In the laboratory, ZnS (hexagonal (6mm), unclamped, along c) shows a static permittivity of 8.7. In the laboratory, InP (cubic (-43m)) shows a static permittivity of 12.6.